Laboratory data

LiNbO3 (in the basal plane) by measurement -> refractive index 2.2225